Values from experiment

Gd2O3 | measured | band gap 5.3 eV